Measured properties

LuRh4B4 (tetragonal) by measurement -> superconducting temperature 11.7 K
Tl0.30WO3 by measurement -> superconducting temperature 2.14 K